Values from experiment

Measurements on SnO2 (film, 1.4e+20 carriers per cm³, n-type film deposited on room-temperature substrate) yield an electron mobility of 12.11 cm²/(V s). Measurements on SiC (6H, 298 K) yield an electron mobility of 400 cm²/(V s). Measurements on SnO2 (film, 9.2e+18 carriers per cm³, undoped, (200)-oriented spray-pyrolysed polycrystalline film, 300 nm) yield an electron mobility of 0.78 cm²/(V s). Measurements on PrB6 (ceramic, hot-pressed, zero porosity, single-band model, Hall, 298 K) yield an electron mobility of 22.2 cm²/(V s). By experiment, one obtains for SiC (P63mc, 2e+16 carriers per cm³, 6H, n-type, 873 K) an electron mobility of 34 cm²/(V s). By experiment, one obtains for AlP (adamantine, Hall, 300 K) an electron mobility of 80 cm²/(V s). By experiment, one obtains for GaAs (film, 6.2e+13 carriers per cm³, n-type epitaxial layer, 20.8 um thick, compensated, Hall, 77 K) an electron mobility of 123000 cm²/(V s). By experiment, one obtains for ZnSe (F-43m, sphalerite, 298 K) an electron mobility of 540 cm²/(V s). Measurements on Zn0.958In0.042O (film, 5.7e+20 carriers per cm³, n-type, sputtered, dopant level of highest conductivity, Hall, 298 K) yield an electron mobility of 12 cm²/(V s). By experiment, one obtains for InN (film, 8.8e+18 carriers per cm³, n-type, MOMBE-grown, Hall) an electron mobility of 500 cm²/(V s). By experiment, one obtains for Al0.21Ga0.79As (film, 1e+16 carriers per cm³, Si-doped, MBE-grown, Hall, 298 K) an electron mobility of 3010 cm²/(V s). By experiment, one obtains for In1.4Ga0.6O3 (amorphous, film, 1e+20 carriers per cm³, approximate, 30% Ga ion content, Hall) an electron mobility of 25 cm²/(V s). Measurements on Si (pure, lattice-scattering limited, approximate value, 300 K) yield an electron mobility of 1500 cm²/(V s). By experiment, one obtains for GaAs (film, 4e+14 carriers per cm³, epitaxial, grown by MBE, 77 K) an electron mobility of 110000 cm²/(V s). Measurements on TiC0.96 (Hall, 298 K) yield an electron mobility of 11 cm²/(V s). Measurements on In2O3 (film, 8e+18 carriers per cm³, body-centred cubic, undoped, Hall) yield an electron mobility of 1.17 cm²/(V s). By experiment, one obtains for InSb (77 K) an electron mobility of 400000 cm²/(V s). Measurements on Ge (Fd-3m, diamond, highest reported value, drift, 300 K) yield an electron mobility of 3900 cm²/(V s). Measurements on Si (high purity) yield an electron mobility of 1600 cm²/(V s). By experiment, one obtains for Sn0.95Pb0.05Se0.97Br0.03 (polycrystal, 2.7e+18 carriers per cm³, n-type, nominal composition, grain-boundary limited, Hall) an electron mobility of 0.14 cm²/(V s). Measurements on InP (F-43m, zincblende, 300 K) yield an electron mobility of 4800 cm²/(V s). By experiment, one obtains for SnO2 (1e+18 carriers per cm³, n-type, as-grown, slowly cooled, Hall, 298 K) an electron mobility of 150 cm²/(V s). Measurements on CdO (Fm-3m, halite, 298 K) yield an electron mobility of 120 cm²/(V s). Measurements on C (graphite, in the basal plane) yield an electron mobility of 20000 cm²/(V s).